Laboratory data

formula	activation energy of diffusion (measured) [eV]
Si (negative-vacancy component, scales with n/ni, for P)	4